Values from experiment

Experiment gives Nb (Im-3m, bcc, deduced from annealing stage III after irradiation) a vacancy migration energy of 0.55 eV.
Experiment gives Au (single vacancy) a vacancy migration energy of 0.84 eV.
Experiments find that LiF (free vacancy, enthalpy, for Li) has a vacancy migration energy of 0.71 eV.
Experiments find that LiCl (for Li) has a vacancy migration energy of 0.41 eV.
Experiments find that KCl (empty anion vacancy, no trapped electron, for Cl) has a vacancy migration energy of 0.7 eV.
Experiments find that KI (anion vacancy, migration enthalpy, for I) has a vacancy migration energy of 1.3 eV.
Experiment gives Au (fcc) a vacancy migration energy of 0.7 eV.
Experiment gives NaI (analysis includes long-range electrostatic interactions, for Na) a vacancy migration energy of 0.58 eV.
Experiments find that Na has a vacancy migration energy of 0.03 eV.
Experiment gives Si (lower of two values, depending on vacancy charge state (Fermi level), 80 to 100 K) a vacancy migration energy of 0.18 eV.
Experiment gives Ag0.9186Zn0.0814 (single vacancies) a vacancy migration energy of 0.64 eV.
Experiment gives NaCl (for Cl) a vacancy migration energy of 0.95 eV.
Experiment gives PbF2 (β, for F) a vacancy migration energy of 0.27 eV.
Experiments find that Cd (hcp) has a vacancy migration energy of 0.4 eV.
Experiments find that Se (trigonal, in the basal plane) has a vacancy migration energy of 0.7 eV.
Experiment gives NaCl (cation vacancy, extrinsic region, early measurement, for Na) a vacancy migration energy of 0.77 eV.